NaOH(H2O)3.5 by measurement -> melting point 16 °C
MnAl6 by measurement -> melting point 710 °C
PbGeS2 (congruent) by measurement -> melting point 540 °C
GdAlO3 (Pnma, approximate) by measurement -> melting point 2070 °C
Pd0.919Cu0.081 by measurement -> melting point 1480 °C
BF3 by measurement -> melting point -128 °C
PbF2 by measurement -> melting point 840 °C
ZrS2 (P-3m1, C6, approximate) by measurement -> melting point 1550 °C
CaSiO3 (P-1, α, after β to α transition at 1125 C) by measurement -> melting point 1540 °C
Al (fcc) by measurement -> melting point 660 °C
Gd2SiO5 (P21/c) by measurement -> melting point 1900 °C
Na2Si2O5 (P21/c, natrosilite (β)) by measurement -> melting point 850 °C
Tl2S (hexagonal) by measurement -> melting point 448 °C
Bi by measurement -> melting point 270 °C
CaCl2(H2O)6 by measurement -> melting point 29 °C
SO3 (higher-melting of two solid forms) by measurement -> melting point 62 °C